Experiments find that NaCl (visible) has a refractive index of 1.5.

Experiments find that Zn(BO2)2 (at 589 nm, least principal value) has a refractive index of 1.643.

Experiments find that Sm(NO3)3(H2O)4 (at 589 nm, greatest principal value) has a refractive index of 1.562.

Experiments find that LiK2P3O9(H2O) (P21/c, at 589 nm, greatest principal value) has a refractive index of 1.5.

Experiment gives Cu (film, at 200 nm, evaporated) a refractive index of 0.94.

Experiment gives MnCO3 (at 589 nm, rhodochrosite, along c) a refractive index of 1.595.

Experiments find that Tl4BrI3 (at 589 nm) has a refractive index of 2.662.

Experiments find that Ca2Mn2B4O7(OH)6 (Pbam, at 589 nm, roweite, least principal value) has a refractive index of 1.646.

Experiment gives Ge (typical value) a refractive index of 4.04.

Experiments find that LiSrAlF6 (Cr-doped, along c, 298 K) has a refractive index of 1.4.

Experiment gives Nb0.67Ti0.33 (at 5000 nm, annealed 1200 C) a refractive index of 10.2.

Experiments find that SrVSi2O7 (Cmcm, at 589 nm, haradaite, natural mineral, some Ba and Ca for Sr, least principal value) has a refractive index of 1.713.